{"formula": "Ti2B5 (hexagonal, not stable below 1977 K)", "source": "measured", "melting point [K]": 2370}
{"formula": "Ga", "source": "measured", "melting point [K]": 302}
{"formula": "H2 (solid, deuterium isotope, D2)", "source": "measured", "melting point [K]": 19}
{"formula": "MgKP3O9", "source": "measured", "melting point [K]": 1180}
{"formula": "Mg", "source": "measured", "melting point [K]": 922}
{"formula": "CeSn3 (fcc)", "source": "measured", "melting point [K]": 1440}
{"formula": "Na2CO3 (I)", "source": "measured", "melting point [K]": 1130}
{"formula": "GeTe (Fm-3m, cubic)", "source": "measured", "melting point [K]": 993}
{"formula": "Mg", "source": "measured", "melting point [K]": 923}
{"formula": "LiBr (cubic)", "source": "measured", "melting point [K]": 825}
{"formula": "Bi2Se (incongruent)", "source": "measured", "melting point [K]": 741}
{"formula": "S (rhombic)", "source": "measured", "melting point [K]": 386}
{"formula": "ZnI2", "source": "measured", "melting point [K]": 721}
{"formula": "PbSeO3", "source": "measured", "melting point [K]": 948}
{"formula": "LiInTe2", "source": "measured", "melting point [K]": 935}
{"formula": "SbCl3 (SbCl3 type)", "source": "measured", "melting point [K]": 346}